Measured properties

Experiments find that Si (for Ni, 1429 K) has a diffusion coefficient of 4e-05 cm²/s. Experiments find that GeO2 (film, 1 atm N2, 10 s anneal, initial interface assumed abrupt, for Ge, 923 K) has a diffusion coefficient of 4e-15 cm²/s. Experiment gives Fe (bcc, for Fe, 1073 K) a diffusion coefficient of 5.6e-12 cm²/s. Experiments find that Al (for Cu, 873 K) has a diffusion coefficient of 7e-09 cm²/s. Experiments find that Cu2S (self-diffusion, nonstoichiometric Cu2+yS, for Cu, 923 K) has a diffusion coefficient of 5.15e-05 cm²/s. Experiments find that Ti0.9611Mo0.0271Zr0.0118 (Im-3m, bcc, ternary interdiffusion, main coefficient ZrZr, Ti as solvent, for Zr, 1373 K) has a diffusion coefficient of 6e-09 cm²/s. Experiments find that Zr (P63/mmc, α, for Cd, 1112.15 K) has a diffusion coefficient of 5.4e-12 cm²/s. Experiments find that Cu (for Zn, 1173 K) has a diffusion coefficient of 1.2e-09 cm²/s.